{"formula": "Na2MoO4", "source": "experimental", "heat of fusion [kJ/mol]": 22.4}
{"formula": "KCl", "source": "experimental", "heat of fusion [kJ/mol]": 26.28}
{"formula": "H2O (ice, rounded to one significant figure)", "source": "experimental", "heat of fusion [kJ/mol]": 6}
{"formula": "TlF", "source": "experimental", "heat of fusion [kJ/mol]": 14}
{"formula": "Xe (solid)", "source": "experimental", "heat of fusion [kJ/mol]": 2.291}
{"formula": "KI", "source": "experimental", "heat of fusion [kJ/mol]": 24.14}
{"formula": "Na2TiO3", "source": "experimental", "heat of fusion [kJ/mol]": 70.3}
{"formula": "Au", "source": "experimental", "heat of fusion [kJ/mol]": 12.8}
{"formula": "HI", "source": "experimental", "heat of fusion [kJ/mol]": 2.9}
{"formula": "Au", "source": "experimental", "heat of fusion [kJ/mol]": 12.55}
{"formula": "Zn", "source": "experimental", "heat of fusion [kJ/mol]": 6.67}
{"formula": "Rb (Im-3m, bcc)", "source": "experimental", "heat of fusion [kJ/mol]": 2.19}